Laboratory data

Al (273 K) | experimental | resistivity 2.428 μΩ cm
Au0.9265Cr0.0735 (2.05 mass% Cr resistance alloy, 293 K) | experimental | resistivity 33 μΩ cm
Sn (printed as conductivity, 273 K) | experimental | resistivity 10.6 μΩ cm
Sb (273 K) | experimental | resistivity 36.1 μΩ cm
Al (given as conductivity) | experimental | resistivity 2.7 μΩ cm
Au (film, sputtered and electroplated conductor) | experimental | resistivity 2.4 μΩ cm
Ag (commercial purity, 298 K) | experimental | resistivity 1.59 μΩ cm
U (β, 1000 K) | experimental | resistivity 56 μΩ cm
Pb (473 K) | experimental | resistivity 38 μΩ cm
Pd (273 K) | experimental | resistivity 10.88 μΩ cm
La1.8Sr0.2CuO4 (film, ab-plane, normal state, in the basal plane, 100 K) | experimental | resistivity 160 μΩ cm
Sn (along c, 298 K) | experimental | resistivity 14.3 μΩ cm
Fe (unalloyed iron) | experimental | resistivity 10 μΩ cm
Sb (rhombohedral, 273 K) | experimental | resistivity 39 μΩ cm
HfC0.80 (298 K) | experimental | resistivity 124 μΩ cm
Cr2B (film, deposited film, may depend on deposition, 293 K) | experimental | resistivity 52 μΩ cm
Na0.02Pb0.98 (573 K) | experimental | resistivity 55.6 μΩ cm
Cu (film, thin-film electrode metal) | experimental | resistivity 2.1 μΩ cm
Au (electrical conductivity) | experimental | resistivity 2.29 μΩ cm
Au0.9112Pd0.0888 (350 K) | experimental | resistivity 5.79 μΩ cm
Mo2Ti2AlC3 (polycrystal, electrical conductivity, 99% dense, 600 K) | experimental | resistivity 263 μΩ cm
Cu0.854Zn0.146 (polycrystal, 400 K) | experimental | resistivity 5.44 μΩ cm
Au0.265Pd0.735 (polycrystal, 293 K) | experimental | resistivity 25.23 μΩ cm
InBi | experimental | resistivity 100 μΩ cm